Experiment gives La (Fm-3m, fcc, metastable fcc phase, 298 K) an elastic constant C12 of 20.4 GPa.
Experiments find that Zn (P63/mmc, hcp, adiabatic, 295 K) has an elastic constant C12 of 36.4 GPa.